Measurements on Cu (film, at 582 nm) yield a reflectance of 72 %. Measurements on PbCuAsS3 (at 624 nm, seligmannite, natural mineral, As partly replaced by Sb, least principal value) yield a reflectance of 30 %. Measurements on Na (at 589 nm, computed from measured optical constants) yield a reflectance of 97 %. Measurements on Ag3SbS3 (R3c, at 400 nm, pyrargyrite, R1, lower of two polarised reflectances) yield a reflectance of 35 %.